Laboratory data

formula & method & linear thermal expansion coefficient [10⁻⁶/K] \\
\hline
Li (298 K) & experiment & 46 \\
ZnGeP2 (along c) & experiment & 5 \\
Mg (along c, 200 K) & experiment & 23.8 \\
Eu2(Y0.2Yb0.2Zr0.2Nb0.2Ta0.2)2O7 (ceramic) & experiment & 10.52 \\